Reported measurements

ThO2 (ceramic, 0% porosity, 473 K) | experimental | thermal conductivity 7.95 W/(m K)
Sn (polycrystal, pure, cast, 223 K) | experimental | thermal conductivity 70.3 W/(m K)
(La0.2Ce0.2Nd0.2Sm0.2Eu0.2)2Zr2O7 (Fd-3m, ceramic, pyrochlore) | experimental | thermal conductivity 2.1 W/(m K)
C (monolayer, graphene, suspended, CVD-grown, in the basal plane, 500 K) | experimental | thermal conductivity 1400 W/(m K)
Li (173 K) | experimental | thermal conductivity 98 W/(m K)
Te (300 K) | experimental | thermal conductivity 2.35 W/(m K)
Au (373 K) | experimental | thermal conductivity 291.6 W/(m K)
CdTe (F-43m, sphalerite, 300 K) | experimental | thermal conductivity 5.85 W/(m K)
Ta0.74V0.1Ti0.16FeSb (polycrystal, p-type, total, approximate value, ball milled and hot pressed, 973 K) | experimental | thermal conductivity 3.35 W/(m K)
CaSO4(H2O)2 (natural, density 2320 kg/m3, 403.2 K) | experimental | thermal conductivity 1.045 W/(m K)
ZrN | experimental | thermal conductivity 20.9 W/(m K)
GaP | experimental | thermal conductivity 133 W/(m K)
BeO (ceramic, variable material, about 175 lb/ft3 density, 672 K) | experimental | thermal conductivity 86.5 W/(m K)
BeO (ceramic) | experimental | thermal conductivity 255.4 W/(m K)
SnS (Pnma, undoped, total, along b, 298 K) | experimental | thermal conductivity 3.3 W/(m K)
Al2O3 (R-3c, ruby, lightly Cr-doped, along a) | experimental | thermal conductivity 33 W/(m K)
PbTe (n-type, doped with 0.1 mol% PbI2, 773 K) | experimental | thermal conductivity 1.8 W/(m K)
BeO (ceramic, hot pressed, 1473 K) | experimental | thermal conductivity 16.7 W/(m K)
Ce (300 K) | experimental | thermal conductivity 11.3 W/(m K)
Mg (99+% purity, 293 K) | experimental | thermal conductivity 159 W/(m K)
KAlSi3O8 (polycrystal, sanidine, average over crystal orientations, 298 K) | experimental | thermal conductivity 1.65 W/(m K)
YLiF4 (along a, 300 K) | experimental | thermal conductivity 4.1 W/(m K)
TiO2 (polycrystal, 800 K) | experimental | thermal conductivity 3.98 W/(m K)
HfO2 (bulk) | experimental | thermal conductivity 1.6 W/(m K)
YB6 (Pm-3m, CaB6 type) | experimental | thermal conductivity 25.1 W/(m K)
BN (ceramic, hexagonal, hot-pressed, 97% BN, perpendicular to molding pressure, 1251 K) | experimental | thermal conductivity 31 W/(m K)
Si (973 K) | experimental | thermal conductivity 32 W/(m K)
U (366 K) | experimental | thermal conductivity 27.35 W/(m K)
U4O9 (ceramic, sintered, 7.5% porosity, 150 K) | experimental | thermal conductivity 1.34 W/(m K)
Ni (673 K) | experimental | thermal conductivity 66.33 W/(m K)
Ag0.7Pd0.3 (293 K) | experimental | thermal conductivity 60 W/(m K)
SrZrO3 (perovskite, 473 K) | experimental | thermal conductivity 2.8 W/(m K)